Experimental results

composition, source, unit cell
"Mn3Pt (cubic, paramagnetic state)", experimental, a = 3.87 Å
CaMg(PO4)(OH) (panasqueiraite), experimental, "a = 6.535 Å, b = 8.753 Å, c = 6.919 Å"